Chromium(III) oxide chloride is a semiconductor whose band gap is about 2.8 eV. The band gap of tritellurium dichloride (1.52 eV) is narrower than that of cesium tin(IV) chloride (3.9 eV). What is the band gap of titanium(III) oxychloride? It is around 1.8 eV.